Experimental results

In the laboratory, Ag2S (h1, bcc, 573 K) shows a unit cell of a = 4.89 Å. According to lab measurements, UAl2 (fcc) has a unit cell of a = 7.81 Å. In the laboratory, LiHfS2 shows a unit cell of a = 3.56 Å. According to lab measurements, V6C5 (monoclinic, ordered carbon vacancies) has a unit cell of a = 5.09 Å, b = 8.82 Å. In the laboratory, K4Na12(H2O)18Be8Si28O72 (lovdarite) shows a unit cell of a = 39.58 Å, b = 6.93 Å, c = 7.15 Å. In the laboratory, SiC (α, hexagonal, 300 K) shows a unit cell of a = 3.08 Å, c = 15.11 Å. According to lab measurements, Ba3Pb5 (Pu3Pd5 type) has a unit cell of a = 11.15 Å, b = 9.05 Å, c = 11.37 Å. According to lab measurements, Rb3CeF7 (cubic, (NH4)3ZrF7 type) has a unit cell of a = 9.54 Å. According to lab measurements, BaCO3 (witherite) has a unit cell of b = 8.85 Å. In the laboratory, Al(PO3)3 (C form) shows a unit cell of a = 10.42 Å, b = 18.69 Å, c = 9.22 Å. According to lab measurements, Ba2NaReO6 (cubic ordered perovskite) has a unit cell of a = 8.3 Å. In the laboratory, Y3Co4Ge13 (Y3Co4Ge13 type) shows a unit cell of a = 8.77 Å. In the laboratory, AlN (2H) shows a unit cell of a = 3.11 Å, c = 4.99 Å. According to lab measurements, LiH (isotopically pure 7Li, 298 K) has a unit cell of a = 4.08 Å. In the laboratory, CaSi2O2N2 shows a unit cell of a = 7.34 Å, c = 10.48 Å. In the laboratory, Hg2P2Se6 (monoclinic) shows a unit cell of b = 11.52 Å.